Experiment gives PbTe (film, indicative value, depends on deposition) a refractive index of 5.1.
Experiments find that SiO2 (amorphous, at 10000 nm, vitreous silica) has a refractive index of 2.62.
Experiments find that Ca(NH4)2(PO3OH)2(H2O) (at 589 nm, mundrabillaite, natural, middle principal value) has a refractive index of 1.544.
Experiments find that KIO4 (at 589 nm, along c, 298 K) has a refractive index of 1.652.
Experiment gives CoPu(NO3)6(H2O)8 (at 589 nm, middle principal value) a refractive index of 1.567.
Experiment gives MgSiO3 (at 589 nm, enstatite (orthorhombic), least principal value) a refractive index of 1.65.
Experiments find that Ca4Na2Al4(PO4)4O2F6(H2O)5 (P21/m, at 589 nm, morinite, least principal value) has a refractive index of 1.551.
Experiments find that Y2(SO4)3(H2O)8 (at 589 nm, monoclinic, least principal value) has a refractive index of 1.543.
Experiment gives Na3AlF6 (at 589 nm, cryolite, least principal value) a refractive index of 1.3385.
Experiment gives SrSiO3 (at 486.1 nm, hexagonal Sr3Si3O9, in the basal plane) a refractive index of 1.606.
Experiments find that RbCl (at 589 nm) has a refractive index of 1.494.
Experiments find that KCl (at 197.76 nm, 288 to 291 K) has a refractive index of 1.7312.